By experiment, one obtains for Mg (hcp, 273 K) a resistivity of 3.94 μΩ cm.
Measurements on Nb (polycrystal, bcc, 99.97 wt% pure, recrystallized) yield a resistivity of 16 μΩ cm.
By experiment, one obtains for Cu (residual resistance ratio 200, 300 K) a resistivity of 1.7 μΩ cm.
Measurements on Th (295 K) yield a resistivity of 15.7 μΩ cm.
Measurements on TiSi2 yield a resistivity of 27 μΩ cm.
Measurements on Cu6O8ScCl (300 K) yield a resistivity of 15000 μΩ cm.
Measurements on Al (773 K) yield a resistivity of 8.7 μΩ cm.
By experiment, one obtains for K (273 K) a resistivity of 7 μΩ cm.
By experiment, one obtains for Gd (293 K) a resistivity of 134 μΩ cm.
By experiment, one obtains for Al (293 K) a resistivity of 2.828 μΩ cm.
By experiment, one obtains for Pt0.798Ir0.202 (80 wt% Pt, 20 wt% Ir) a resistivity of 32 μΩ cm.
Measurements on RuO2 yield a resistivity of 65 μΩ cm.